Measured properties

- Eu (4d, unsplit, for Eu): core-level binding energy (measured) 134 eV
- Bi2MoO6 (4f5/2, for Bi): core-level binding energy (measured) 164.3 eV
- TiO2 (O 1s, plasma-cleaned surface, referenced to Ti 2p3/2 at 458.5 eV, for O): core-level binding energy (measured) 530 eV
- AgCl (powder, 2p3/2, for Cl): core-level binding energy (measured) 198 eV
- CsF (3p3/2, for Cs): core-level binding energy (measured) 997.1 eV
- Ag2S (S 2p, C 1s = 285 eV reference, for S): core-level binding energy (measured) 162.7 eV
- FeS2 (2p3/2, for Fe): core-level binding energy (measured) 707.4 eV
- PbO (O 1s, for O): core-level binding energy (measured) 529.4 eV